Laboratory data

## Re (polycrystal, 1000 K)
Lab-measured results
density: 20710 kg/m³